Laboratory data

## Al2O3 (film, on Si, with Si, Si's edge is higher)
Measured results
size of the valence band offset: 2.9 eV

## SiO2 (amorphous, film, with Si, Si's edge is higher)
Measured results
size of the valence band offset: 4.8 eV

## CdTe (with Si)
Measured results
size of the valence band offset: 0.75 eV

## SnTe (film, thin Te layer at interface, p-type Si (100) substrate, with Si, SnTe's edge is higher, 80 to 180 K)
Measured results
size of the valence band offset: 0.1 eV